La2S3 (I-43d, D7_3) | experimental | unit cell a = 8.692 Å
LiScO2 (I41/amd, tetragonal) | experimental | unit cell a = 4.179 Å, c = 9.361 Å
AgBiTe2 (high-temperature phase) | experimental | unit cell a = 6.155 Å
LiTlHPO3 (monoclinic) | experimental | unit cell a = 14.284 Å, b = 5.091 Å, c = 5.329 Å
Mn3Ge (D0_22, composition Mn3.4Ge, fct subcell) | experimental | unit cell a = 3.816 Å
Tl2SiS3 (triclinic) | experimental | unit cell c = 8.38 Å
ThRhGa (P-62m, Fe2P type, along a) | experimental | unit cell a = 7.214 Å
Cd2P2Se6 (rhombohedral) | experimental | unit cell c = 19.97 Å
NaFeGe2O6 (powder, pyroxene, monoclinic C2/c, 300 K) | experimental | unit cell a = 10.008 Å, b = 8.948 Å, c = 5.523 Å
CaTe (Fm-3m, rock-salt) | experimental | unit cell a = 6.348 Å
Rb3C60 (Fm-3m, fcc) | experimental | unit cell a = 14.436 Å
HfC (fcc) | experimental | unit cell a = 4.638 Å
Ba(Ca0.5W0.5)O3 (Fm-3m, (NH4)3FeF6 type) | experimental | unit cell a = 8.39 Å
NaCaAlF6(H2O) (pachnolite) | experimental | unit cell a = 12.14 Å, b = 10.41 Å, c = 15.71 Å
Ga (orthorhombic, 293 K) | experimental | unit cell a = 4.524 Å, b = 4.523 Å, c = 7.661 Å
Bi2Sr2Ca2Cu3O10 (tetragonal Bi-2223, optimum oxygen content) | experimental | unit cell a = 5.4 Å, c = 37 Å
Al2Cu (θ (tetragonal), precipitate in Al alloy matrix) | experimental | unit cell a = 6.07 Å, c = 4.87 Å
NaCaTa2O6F (Fd-3m, microlite) | experimental | unit cell a = 10.402 Å
Sm26(Ni0.65Ga0.35)17 (Sm26(Co0.65Ga0.35)17 type) | experimental | unit cell a = 11.96 Å, c = 15.17 Å
GaAl11O17 (beta alumina, ideal formula; beta alumina normally has excess cation) | experimental | unit cell a = 5.6 Å, c = 22.72 Å
Sc2O3 (cubic) | experimental | unit cell a = 9.845 Å
HgS (α) | experimental | unit cell a = 4.15 Å, c = 9.5 Å
Mn0.728N0.272 (ζ, h.c.p. Mn sublattice, 27.2 at.% N, random interstitial N) | experimental | unit cell a = 2.779 Å, c = 4.529 Å
SmBaSrCu3O7 | experimental | unit cell a = 3.854 Å, c = 11.62 Å
Ti5Si3 (P63/mcm, D8_8) | experimental | unit cell a = 7.45 Å, c = 5.12 Å
EuTiO3 (cubic perovskite, doubled perovskite cell) | experimental | unit cell a = 7.81 Å
Cu8SiSe6 (orthorhombic) | experimental | unit cell c = 10.228 Å
CoS (P63/mmc, NiAs type) | experimental | unit cell a = 3.374 Å, c = 5.17 Å
MgF2 | experimental | unit cell a = 4.64 Å, c = 3.06 Å
LiMgP (F-43m, MgAgAs type) | experimental | unit cell a = 6.003 Å
Nb2O5 (H, 298 K) | experimental | unit cell b = 3.823 Å
NH2OH (solid, orthorhombic) | experimental | unit cell a = 7.29 Å, b = 4.39 Å, c = 4.88 Å